compound, source, unit cell
"LaYbS3 (α, YScS3 type)", lab-measured, "a = 7.36 Å, b = 6.7 Å, c = 9.87 Å"
"Mg1.8Fe0.4Ti0.8O4 (Fd-3m, polycrystal, spinel, quenched from 1200 C)", lab-measured, a = 8.42 Å
AmO (fcc), lab-measured, a = 5.04 Å
"BaThO3 (powder, perovskite superstructure, cubic cell, about doubled perovskite cell)", lab-measured, a = 8.98 Å